Reported measurements

Al2O3 by measurement -> melting point 2100 °C
Cs3Cu2I5 by measurement -> melting point 386 °C
As(NCO)3 by measurement -> melting point 97.1 °C
AgSbTe2 (cubic) by measurement -> melting point 573 °C
K2SO4 by measurement -> melting point 1070 °C
MgAl2O4 (cubic) by measurement -> melting point 2135 °C
InBi (P4/nmm, LiOH type) by measurement -> melting point 110 °C
CdTe (congruent, maximum melting point) by measurement -> melting point 1092 °C
HfC by measurement -> melting point 3910 °C
ZnS by measurement -> melting point 1900 °C
Ru by measurement -> melting point 2333 °C
Er2S3 by measurement -> melting point 1630 °C